Measured properties

Measurements on CoSO4(H2O)7 (monoclinic) yield a refractive index of 1.5.

By experiment, one obtains for Gd3Ga5O12 (Ia-3d, at 632.8 nm, garnet) a refractive index of 2.

Measurements on CdSiP2 (I-42d, at 632.8 nm, along c, 300 K) yield a refractive index of 3.4.

By experiment, one obtains for CdTe (at 830 nm) a refractive index of 2.8.